According to lab measurements, Ni (dilute, for Pt) has a diffusion prefactor D0 of 2.5 cm²/s.

In the laboratory, Ti (Im-3m, β, below about 1200 C, for Ni) shows a diffusion prefactor D0 of 0.017 cm²/s.

According to lab measurements, CaMgSi2O6 (diopside, QFM oxygen buffer, for Nd, in the basal plane) has a diffusion prefactor D0 of 11.2 cm²/s.

In the laboratory, U (γ, chemical diffusion, solid solution range, for Sr, 1073 to 1273 K) shows a diffusion prefactor D0 of 0.00238 cm²/s.